Laboratory data

| compound | band gap [eV], measured |
|---|---|
| CdS (P63mc, wurtzite, direct, 300 K) | 2.48 |
| TaS3 (monoclinic, Peierls gap 2Δ of the charge-density-wave state) | 0.16 |
| PbTe (fcc, 0 K) | 0.19 |
| NaSb3F10 (approximate) | 5.0 |
| Mn1.34Sn6.66Bi8Se20 (monoclinic, approximate) | 0.29 |
| Bi2MoO6 (Aurivillius) | 2.49 |
| ZnO (film, undoped) | 3.2 |
| RbCl (Fm-3m, NaCl structure) | 8.5 |
| MnSi1.73 (approximate value, higher manganese silicide) | 0.7 |
| CuGaSe2 (bulk sample grown by CVD) | 1.66 |
| CdS (near room temperature) | 2.42 |
| Al0.26Ga0.74As (film, band-edge photoluminescence peak energy, composition by AES, photoluminescence, 296 K) | 1.76 |
| AlSb (F-43m, zinc-blende, indirect, 300 K) | 1.63 |
| GaSb (low temperature, value not stated; from injection laser data) | 0.8 |
| Rb3(AlS2)3(GeS2)7 (monoclinic) | 3.1 |
| BaTiO3 | 3.2 |